Reported measurements

- RbH2AsO4: elastic constant C13 (lab-measured) 2.3 GPa
- LiCsSO4 (orthorhombic, 298 K): elastic constant C13 (lab-measured) 13.6 GPa